Experiment gives La (initial density of shock samples) a density of 6.2 g/cm³.
Experiment gives Mg0.77Fe0.23Al2(PO4)2(OH)2 (lazulite, natural mineral, Mg:Fe from its analysis) a density of 3.2 g/cm³.
Experiment gives FeI2 a density of 5.3 g/cm³.
Experiment gives UAl2 (cubic, theoretical density) a density of 8.3 g/cm³.
Experiment gives Cu(NH3)4SO4(H2O) (orthorhombic, 298 K) a density of 1.8 g/cm³.
Experiment gives Ca2Mg(AsO4)2(H2O)2 (P-1, talmessite, measured specific gravity) a density of 3.6 g/cm³.
Experiments find that BaSi has a density of 4.4 g/cm³.
Experiment gives NbB (orthorhombic, calculated from the unit cell) a density of 7.6 g/cm³.
Experiments find that CsZnGdTe3 (orthorhombic, calculated from X-ray cell, 153 K) has a density of 5.7 g/cm³.
Experiments find that WSe2 has a density of 9.2 g/cm³.
Experiments find that ZnS (sphalerite, specific gravity of mineral, rounded) has a density of 4 g/cm³.
Experiment gives Al2TiO5 (tielite (pseudobrookite type)) a density of 3.7 g/cm³.